Experimental results

composition, source, bond length [Å]
"NaY(SO4)2(H2O) (mean over 8 neighbours, for Na-O)", measured, 2.549
"Cd0.98Mn0.02Te0.97Se0.03 (F-43m, zincblende, local distance around dilute Mn, for Mn-Te, 293 K)", measured, 2.867
"CaB3O4(OH)3(H2O) (P21, colemanite, ferroelectric, hydroxyl III, for O-H)", measured, 1.03
"AuAgTe4 (sylvanite, within Te2 groups; Au/Ag ratio variable, for Te-Te)", measured, 2.87
"TiO2 (I41/amd, anatase, four shorter bonds, for Ti-O)", measured, 1.937
"BaSnO3 (perovskite, for Ba-O)", measured, 2.89
"CaBe2P2O8 (P21/c, hurlbutite, Be2-O6, for Be-O)", measured, 1.59
"K2NiAs2 (Cmcm, shared edge, for As-As)", measured, 2.424
"Zn4Si2O7(OH)2(H2O) (hemimorphite, for Zn-O)", measured, 1.94
"NaRbS (P4/nmm, PbFCl type, for Na-S)", measured, 2.816
"AuGa2 (Fm-3m, fluorite, for Au-Ga)", measured, 2.62
"Nd0.5Ca0.3Sr0.2MnO3 (Pnma, powder, orthorhombic perovskite, for Mn-O, 298 K)", measured, 1.961
"AuCl3 (monoclinic, bridging Cl, for Au-Cl)", measured, 2.34
"Ni2SiO4 (Pnma, olivine, mean of M(2) octahedron, for Ni-O)", measured, 2.102
"CsCl (Fm-3m, film, rock-salt, thin layer on alkali halide substrate, for Cs-Cl)", measured, 3.47
"TaO2 (rutile, for Ta-O)", measured, 2.02
"SnO2 (mean metal-oxygen distance in coordination shell, for Sn-O)", measured, 2.053
"CsCuCl3 (P6122, hexagonal, shortest of three Cu-Cl distances, for Cu-Cl)", measured, 2.27
"TiAl3 (I4/mmm, TiAl3 type (D0_22), for Ti-Al)", measured, 2.71
"Cs6Ga2P4 (P21/c, ring bond, for Ga-P)", measured, 2.358
"MgCO3 (R-3c, magnesite, for C-O)", measured, 1.288
"LaOCl (Cl in the same layer, for La-Cl)", measured, 3.18
"V6O11 (Magnéli, metallic phase, V4-V6 sites, metallic phase, for V-V, 298 K)", measured, 2.85
"K2SrCu(NO2)6 (shortest bond of Jahn-Teller elongated octahedron, for Cu-N)", measured, 2.029